Mo3Os has a band gap of 0 eV. It is a metal. Os2Nb is a metal, with no band gap.